Measured properties

formula, source, hyperfine field [T]
"Gd2Fe14C (8j2 site, for Fe, 4.2 K)", lab-measured, 39
"FeS (Fe2+, for Fe, 300 K)", lab-measured, 32
"Fe0.2Cu0.8 (fcc, average over distribution, nanocrystalline metastable alloy, for Fe, 78 K)", lab-measured, 22.05
"Yb2Cu2O5 (powder, lower-field Yb site, for Yb, 4.5 K)", lab-measured, 119